Laboratory data

Task: give the experimental result for Cu (673 K).
Answer: linear thermal expansion coefficient 19.3 10⁻⁶/K